CuY3GeS7 has a wider energy gap (2.12 eV) than yttrium(III) phosphide (YP) (1.0 eV).